Experimental results

composition & method & shear modulus [GPa] \\
\hline
MgAl2O4 (Fd-3m, spinel, 298 K) & experiment & 110 \\
Cu (Fm-3m, fcc) & experiment & 47 \\
SiC (ceramic) & experiment & 187 \\
W (minimum over crystal directions) & experiment & 151 \\
GaN & experiment & 118 \\
MnF2 (P42/mnm, rutile, Hill average of single-crystal constants, 293 K) & experiment & 30 \\
La (polycrystal, 298 K) & experiment & 15 \\
Ag (maximum over directions, along [100]) & experiment & 44 \\
TiC (carbon-deficient, C/Ti 0.91, 298 K) & experiment & 186 \\
Ca3Al2(SiO4)3 (Ia-3d, grossular garnet, 300 K) & experiment & 107 \\
Pd77.5Cu6Si16.5 (amorphous, annealed) & experiment & 35 \\
Pd64Fe16P20 (amorphous, 298 K) & experiment & 33 \\
Ta (bcc) & experiment & 69 \\
Na (Im-3m, bcc, 298 K) & experiment & 2.5 \\
SiO2 (amorphous, 293 K) & experiment & 33 \\
Zn & experiment & 38 \\